Values from experiment

formula	ordered moment (measured) [μB]
MnPt (for Mn)	4.3
Fe3Al (Fe site with eight Fe neighbours, for Fe)	2.2